{"formula": "Y3Al5O12 (garnet, cubic)", "source": "experimental", "melting point [°C]": 1970}
{"formula": "GeH4", "source": "experimental", "melting point [°C]": -164.8}